Reported measurements

- CdS (F-43m, film, sphalerite, after annealing at elevated temperature, 298 K): unit cell (measured) a = 5.794 Å
- Cu50Mn25Al17Ga8 (Fm-3m, polycrystal, Heusler (Cu2MnAl type), melt-spun ribbon): unit cell (measured) a = 5.986 Å
- Co3Sn2S2 (rhombohedral, 298 K): unit cell (measured) a = 5.369 Å, c = 13.175 Å
- Ba(Ce0.5Pa0.5)O3 (Fm-3m, (NH4)3FeF6 type ordered perovskite): unit cell (measured) a = 8.8 Å
- Rb2ZnBr4 (II, orthorhombic, average structure, modulation neglected, 298 K): unit cell (measured) a = 7.656 Å, b = 13.343 Å, c = 9.708 Å
- TiCu3 (D0a, βCu3Ti type, metastable, rapidly solidified): unit cell (measured) a = 5.45 Å, b = 4.426 Å, c = 4.307 Å
- Ni5U (related to Cu2Mg type (C15)): unit cell (measured) a = 6.78 Å
- Nd2CuO4 (I4/mmm, tetragonal): unit cell (measured) a = 3.944 Å
- Pr2Fe14B (P42/mnm, 298 K): unit cell (measured) c = 12.289 Å
- Mn4B (D1f): unit cell (measured) a = 14.53 Å, b = 7.29 Å, c = 4.21 Å
- Si3N4 (hexagonal, 300 K): unit cell (measured) a = 7.75 Å
- Zn2In2S5 (hexagonal, polytype IV): unit cell (measured) c = 61.7 Å
- ZnLa (cubic): unit cell (measured) a = 3.758 Å
- U0.8Pu0.2O2 (Fm-3m, fluorite): unit cell (measured) a = 5.456 Å
- BiO(OH)0.5Cl0.5 (daubréeite): unit cell (measured) a = 3.86 Å, c = 7.41 Å
- Na8(CO3)(H2O)3.4Al6Si6O24 (P63, cancrinite type): unit cell (measured) a = 12.713 Å, c = 5.186 Å